NaF (face-centered cubic alkali halide, for Na-F) | experimental | bond length 2.31 Å
V3B2 (for B-B) | experimental | bond length 1.79 Å
BaHCr2PO10(H2O) (Cr(1), non-bridging O, for Cr-O) | experimental | bond length 1.63 Å
K2ReH9 (average Re-H distance, for Re-H) | experimental | bond length 1.68 Å
NbSe4I0.33 (P4/mnc, for Se-Se) | experimental | bond length 2.34 Å
La2CuO4 (four short bonds of elongated octahedron, for Cu-O, in the basal plane) | experimental | bond length 1.91 Å
Mg0.37Fe0.63O (Fm-3m, NaCl type, for (Mg,Fe)-O) | experimental | bond length 2.14 Å
Na2Pd(CN)4(H2O)3 (second of two Pd environments, for C-N) | experimental | bond length 1.153 Å